{"formula": "HoMnO3 (hexagonal)", "source": "lab-measured", "unit cell": "a = 6.142 Å, c = 11.42 Å"}